Measurements on NaAlSi3O8 (P-1, low albite, mean over T1(0) tetrahedron, for Al-O) yield a bond length of 1.8 Å.
Measurements on CsMnCl3(H2O)2 (mean of 8 Cl, for Cs-Cl) yield a bond length of 3.6 Å.
Measurements on PbTiO3 (Pm-3m, cubic perovskite, for Ti-O, 808 K) yield a bond length of 2 Å.
By experiment, one obtains for Li2NH (Fm-3m, fluorite-derived, mean over 4 neighbours, for Li-N) a bond length of 2.2 Å.